{"formula": "MnWO4 (for Mn)", "source": "experimental", "effective paramagnetic moment [μB]": 6.1}
{"formula": "Gd7Rh3 (for Gd)", "source": "experimental", "effective paramagnetic moment [μB]": 7.92}
{"formula": "K2Cr(SO4)2(H2O)2 (for Cr, 90 K)", "source": "experimental", "effective paramagnetic moment [μB]": 4.69}
{"formula": "K5CoW12O40 (for Co, 300 K)", "source": "experimental", "effective paramagnetic moment [μB]": 5.07}
{"formula": "Al65Cu20Fe15 (amorphous, film, all moment assigned to Fe, for Fe)", "source": "experimental", "effective paramagnetic moment [μB]": 0.45}
{"formula": "VBr3 (for V)", "source": "experimental", "effective paramagnetic moment [μB]": 2.72}
{"formula": "ErCo2B2 (for Er)", "source": "experimental", "effective paramagnetic moment [μB]": 9.63}
{"formula": "CrCl3 (vacancy-ordered CdCl2 type, for Cr)", "source": "experimental", "effective paramagnetic moment [μB]": 3.9}
{"formula": "V5O9 (above the metal-insulator transition, for V)", "source": "experimental", "effective paramagnetic moment [μB]": 2.13}
{"formula": "Gd (metal, paramagnetic state, for Gd)", "source": "experimental", "effective paramagnetic moment [μB]": 7.98}
{"formula": "Np(IO3)4 (for Np)", "source": "experimental", "effective paramagnetic moment [μB]": 2.22}
{"formula": "NiMnO3 (layered form with MnO5 square pyramids and NiO6 octahedra, average over Ni and Mn, paramagnetic above 111 K)", "source": "experimental", "effective paramagnetic moment [μB]": 4.34}
{"formula": "Mn3TeO6 (R-3, Mg3TeO6 type, for Mn)", "source": "experimental", "effective paramagnetic moment [μB]": 5.74}
{"formula": "ErAl2 (Fd-3m, C15, for Er)", "source": "experimental", "effective paramagnetic moment [μB]": 9.56}
{"formula": "Tm2(SO4)3(H2O)8 (for Tm, 300 K)", "source": "experimental", "effective paramagnetic moment [μB]": 7.1}
{"formula": "ZrBr3 (for Zr, 293 K)", "source": "experimental", "effective paramagnetic moment [μB]": 0.4}